Measured properties

La3Co0.5SnS7 (hexagonal, calculated from lattice parameters) by measurement -> density 4.782 g/cm³
SrO by measurement -> density 5.02 g/cm³
MgSO4(H2O) (kieserite, specific gravity) by measurement -> density 2.571 g/cm³
Fe7SiO10 (P21/m, iscorite) by measurement -> density 5.04 g/cm³
(NH4)2MnF5 (Pnma) by measurement -> density 2.34 g/cm³
Ti (commercial purity, typical value, 298 K) by measurement -> density 4.5 g/cm³
CsRh(SO4)2(H2O)12 (Pa-3, cubic H4_13) by measurement -> density 2.238 g/cm³
Nd2Pb(SiS4)2 (powder, calculated from X-ray cell) by measurement -> density 4.389 g/cm³
BaZnBi2 (I4/mmm, SrZnBi2 type, X-ray density) by measurement -> density 7.98 g/cm³
La2O3 (cubic) by measurement -> density 5.898 g/cm³
ZnSnAs2 by measurement -> density 5.533 g/cm³
Cu2ZnSnS4 (kesterite) by measurement -> density 4.56 g/cm³
FeCr2S4 (Cr3S4 type) by measurement -> density 4.19 g/cm³
Nb (288 to 293 K) by measurement -> density 8.56 g/cm³
K2Cd(CN)4 (298 K) by measurement -> density 1.846 g/cm³
Gd by measurement -> density 7.89 g/cm³
Na2SO4 (Fddd, thenardite) by measurement -> density 2.666 g/cm³
Cr (initial density of shock samples) by measurement -> density 7.117 g/cm³
Y2FeBe2Si2O10 (P21/c, gadolinite, synthetic) by measurement -> density 4.41 g/cm³
Cr3B7O13I (F-43c, cubic boracite, from X-ray cell) by measurement -> density 4.13 g/cm³
W0.75Re0.25 (25 wt% Re) by measurement -> density 19.65 g/cm³
CaAl2O4 (printed as relative density) by measurement -> density 2.98 g/cm³
CaMg(CO3)2 (R-3, dolomite, given as specific gravity) by measurement -> density 2.872 g/cm³
NaBePO4 (P21/c, beryllonite) by measurement -> density 2.85 g/cm³
Sm by measurement -> density 7.537 g/cm³
Tl (initial density of shock-wave samples) by measurement -> density 11.84 g/cm³
Tc (hexagonal close-packed) by measurement -> density 11.47 g/cm³
H3PO2 by measurement -> density 1.5 g/cm³
TlO1.54 (Ia-3, cubic, D5_3 type) by measurement -> density 9.96 g/cm³
KAl2(AlSi3)O10(OH)2 (muscovite, 298 K) by measurement -> density 2.93 g/cm³
Hg3SO4O2 (P3121, schuetteite, synthetic) by measurement -> density 8.18 g/cm³
Tm2O3 by measurement -> density 8.9 g/cm³